Experimental results

formula & method & magnetic order \\
\hline
Th2Fe14B & experiment & ferromagnetic \\
UPt3 (small moment; coexists with superconductivity) & experiment & antiferromagnetic \\
CsCoBr3 (P63/mmc) & experiment & antiferromagnetic \\
Ce2O3 (hexagonal) & experiment & antiferromagnetic \\